Experimental results

Experiment gives Nb3Sn (Pm-3n, A15) a superconducting temperature of 18.2 K.
Experiments find that FeSe0.96 (tetragonal PbO type, onset) has a superconducting temperature of 9.4 K.